{"formula": "NiO (298 K)", "source": "experimental", "formation enthalpy [kJ/mol]": -241}
{"formula": "CdTe (298 K)", "source": "experimental", "formation enthalpy [kJ/mol]": -102}